Experimental results

PrCu2Ge2 (4.2 K) by measurement -> magnetic order antiferromagnetic
MgCr2O4 by measurement -> magnetic order antiferromagnetic
Dy (below about 85 K) by measurement -> magnetic order ferromagnetic
Eu4P2S by measurement -> magnetic order ferromagnetic
CeMnGe by measurement -> magnetic order antiferromagnetic
Pr (hexagonal, sinusoidal) by measurement -> magnetic order antiferromagnetic
YFe2O4 (ordering along c axis, weak parasitic ferrimagnetism on field cooling) by measurement -> magnetic order antiferromagnetic
FeCl2 (A-type) by measurement -> magnetic order antiferromagnetic
FeO(OH) (Pnma, goethite (α), with weak superimposed defect ferromagnetism) by measurement -> magnetic order antiferromagnetic
NaV6O15 (β) by measurement -> magnetic order antiferromagnetic
Y3Ga1.4Fe3.6O12 (Ia-3d, garnet) by measurement -> magnetic order ferrimagnetic
CuO (tenorite) by measurement -> magnetic order antiferromagnetic
LaOFeAs (spin-density wave) by measurement -> magnetic order antiferromagnetic
TbPd2Si2 by measurement -> magnetic order antiferromagnetic
RbMnCl3 (hexagonal) by measurement -> magnetic order antiferromagnetic
Fe (monolayer, bcc, 1 monolayer epitaxial on W(110)) by measurement -> magnetic order ferromagnetic
PuFe2 (Laves phase) by measurement -> magnetic order ferromagnetic
NaNiF3 (Pnma, GdFeO3 type, G-type, weak ferromagnetism from canting) by measurement -> magnetic order antiferromagnetic
DyFe4P12 (Im-3, filled skutterudite) by measurement -> magnetic order ferromagnetic
EuO (stated for slightly oxygen-deficient EuO) by measurement -> magnetic order ferromagnetic
EuTe (zero applied field) by measurement -> magnetic order antiferromagnetic
CeNi0.5Pt0.5 by measurement -> magnetic order ferromagnetic
CoMnO3 (ilmenite) by measurement -> magnetic order ferrimagnetic
Fe3Al2Si3O12 (almandine, possibly canted) by measurement -> magnetic order antiferromagnetic